[lab-measured] H2O (hexagonal ice, for H): activation energy of diffusion = 0.63 eV
[lab-measured] TiO2 (P42/mnm, rutile, for Ti, along a, 1470 to 1783 K): activation energy of diffusion = 2.1 eV
[lab-measured] Nb (bcc, tritium, small concentration, for T): activation energy of diffusion = 0.14 eV
[lab-measured] Ni (volume self-diffusion, for Ni): activation energy of diffusion = 2.8 eV